Experimental results

Experiment gives SiC (P63mc, 6H, in the basal plane) an electron mobility of 400 cm²/(V s). Experiments find that ZnSe (zincblende and wurtzite not distinguished, 300 K) has an electron mobility of 530 cm²/(V s). Experiment gives In2O3 (film, 2e+20 carriers per cm³, Ce-doped, 2.6 mass% Ce) an electron mobility of 112.7 cm²/(V s). Experiment gives InP (6e+15 carriers per cm³, undoped, n-type, LEC-grown, Hall) an electron mobility of 3917 cm²/(V s). Experiment gives GaP0.5As0.5 (1.5e+17 carriers per cm³, epitaxial, n-type, Se, Te or Sn doped, 300 K) an electron mobility of 250 cm²/(V s). Experiment gives SiC (P63mc, 6H, along c, 298 K) an electron mobility of 100 cm²/(V s). Experiments find that SrTiO3 (n-type, oxygen-deficient (reduced at 1200-1400 C), Hall, 298 K) has an electron mobility of 6 cm²/(V s). Experiments find that GaP (near-intrinsic impurity level, 400 K) has an electron mobility of 100 cm²/(V s). Experiment gives ZnTe (F-43m, sphalerite, 298 K) an electron mobility of 340 cm²/(V s). Experiments find that Ga0.65In0.35P (5e+16 carriers per cm³, n-type, vapour-phase epitaxial on (100) GaAs, 300 K) has an electron mobility of 500 cm²/(V s). Experiments find that CdO (film, 4.4e+20 carriers per cm³, cubic, as-grown MOCVD film on glass, n-type, 298 K) has an electron mobility of 45 cm²/(V s). Experiment gives InN (film, 1e+20 carriers per cm³, n-type, reactively evaporated on sapphire) an electron mobility of 20 cm²/(V s).